Measurements on Nb2N (β, hexagonal, nitrogen-rich form) yield a unit cell of a = 3.056 Å, c = 4.995 Å.
By experiment, one obtains for CaCO3(H2O) (monohydrocalcite) a unit cell of a = 6.09 Å, c = 7.54 Å.
By experiment, one obtains for VC0.50 (P63/mmc, β-V2C, hexagonal L3' type) a unit cell of a = 2.902 Å, c = 4.577 Å.
By experiment, one obtains for TbCrO3 a unit cell of a = 5.291 Å, b = 5.513 Å, c = 7.557 Å.
Measurements on GaAs yield a unit cell of a = 5.6 Å.
Measurements on Fe (bcc) yield a unit cell of a = 2.864 Å.
By experiment, one obtains for KNiF3 (cubic, 275 K) a unit cell of a = 4.01 Å.
By experiment, one obtains for Tl0.9(Sr0.8Tl0.2)2Pr2Cu2O9 (I4/mmm, Tl1222) a unit cell of a = 3.864 Å, c = 29.535 Å.